Ti2O3 (corundum, approximate, low-temperature semiconducting phase) | experimental | band gap 0.1 eV